Measured properties

| compound | magnetic anisotropy constant [MJ/m³], lab-measured |
|---|---|
| Ni (Fm-3m, fcc, K1, 77 K) | -0.0842 |
| Co (hexagonal, 97 K) | 0.79 |
| FePt (P4/mmm, film, L10, K1, chemical order parameter 0.79, 14 nm thick, 298 K) | 4 |
| MnGa (P4/mmm, film, L1_0, perpendicular anisotropy, 20 nm thick film on Fe buffer) | 0.93 |
| Zr2Co11 (rhombohedral) | 1.1 |
| Mn0.96Co0.04Fe2O4 (Fd-3m, spinel, K1, 200 K) | 0.01122 |
| NiFe2O4 (spinel) | -0.0054 |
| Fe (Im-3m, α, K1, 73 K) | 0.058 |
| Fe0.45Ni0.10Pt0.45 (P4/mmm, film, L1_0, 298 K) | 4 |
| Sm3Fe5O12 (garnet, 80 K) | -0.12 |
| BaMn2Fe16O27 (W-type hexaferrite) | 0.19 |
| Mn0.62Zn0.41Fe1.97O4 (K1, typical value) | 0.0002 |